{"formula": "TiO2 (P42/mnm, ceramic, rutile, at 1 MHz, 298 K)", "source": "experimental", "static permittivity": 85}
{"formula": "CaWO4 (from infrared oscillator analysis, in the basal plane)", "source": "experimental", "static permittivity": 10.4}
{"formula": "SiO2 (in the basal plane)", "source": "experimental", "static permittivity": 4.51}
{"formula": "Sr5Ce2Ti8O25 (ceramic, at microwave frequency)", "source": "experimental", "static permittivity": 143}
{"formula": "LiNbO3 (approximate, along a)", "source": "experimental", "static permittivity": 80}
{"formula": "Na0.5K0.5NbO3 (ceramic, hot-pressed, poled, constant stress, along poling axis)", "source": "experimental", "static permittivity": 496}
{"formula": "SrTiO3 (at 10-1000 GHz, 80 K)", "source": "experimental", "static permittivity": 1900}
{"formula": "TlBr (290 K)", "source": "experimental", "static permittivity": 30.4}
{"formula": "LiNbO3 (clamped (constant strain), along c)", "source": "experimental", "static permittivity": 27.9}
{"formula": "Mg2SiO4 (Pnma, ceramic, forsterite, at microwave frequency)", "source": "experimental", "static permittivity": 6.8}
{"formula": "PrAlO3 (perovskite)", "source": "experimental", "static permittivity": 25}
{"formula": "Ba(Gd0.3Bi0.2Nb0.5)O3 (ceramic, microwave)", "source": "experimental", "static permittivity": 47.9}
{"formula": "GaN (2H)", "source": "experimental", "static permittivity": 9.9}
{"formula": "Mg2Al4Si5O18 (Cccm, cordierite, at microwave frequency)", "source": "experimental", "static permittivity": 6.19}
{"formula": "PbZr0.81Ti0.07Zn0.0167Mn0.0233Nb0.08O3 (R3c, 298 K)", "source": "experimental", "static permittivity": 316}
{"formula": "AlN (ceramic, hot pressed, at 8500 MHz, 973 K)", "source": "experimental", "static permittivity": 9}
{"formula": "Bi12GeO20 (unclamped)", "source": "experimental", "static permittivity": 39}
{"formula": "KCl (at 100 kHz, 298 K)", "source": "experimental", "static permittivity": 4.81}
{"formula": "Al2O3 (in the basal plane)", "source": "experimental", "static permittivity": 9.34}
{"formula": "TiO2 (P42/mnm, ceramic, rutile, microwave frequency, 93% dense, slightly oxygen-deficient)", "source": "experimental", "static permittivity": 96}
{"formula": "BaSO4 (barite, at high radio frequency, along a)", "source": "experimental", "static permittivity": 7.62}
{"formula": "RbH2PO4 (unclamped, along c)", "source": "experimental", "static permittivity": 27}
{"formula": "Ba4Sm1.8667Nd7.4667Ti18O54 (ceramic, microwave frequency)", "source": "experimental", "static permittivity": 80.8}
{"formula": "Ta2O5 (film, thicker ALD film)", "source": "experimental", "static permittivity": 27}
{"formula": "LiTaO3 (eps33, along c)", "source": "experimental", "static permittivity": 43}
{"formula": "LiTaO3 (typical value, pyroelectric detector material, along c, 298 K)", "source": "experimental", "static permittivity": 46}
{"formula": "GaAs (4 to 18 GHz, 300 K)", "source": "experimental", "static permittivity": 12.9}
{"formula": "AlPO4 (berlinite, unclamped, along c)", "source": "experimental", "static permittivity": 4.62}
{"formula": "Pb0.88La0.12Zr0.4Ti0.6O3 (ceramic)", "source": "experimental", "static permittivity": 1300}
{"formula": "Sr0.61Ba0.39Nb2O6 (along c, 298 K)", "source": "experimental", "static permittivity": 880}
{"formula": "Pb(Zn0.3183Nb0.6367Ti0.045)O3 (poled crystal, epsilon11, along a, 298 K)", "source": "experimental", "static permittivity": 3100}
{"formula": "CuGaS2 (I-42d, along c, 300 K)", "source": "experimental", "static permittivity": 7.6}